CuI (cubic, 298 K) by measurement -> density 5.67 g/cm³
Ti2O3 (298 K) by measurement -> density 4.53 g/cm³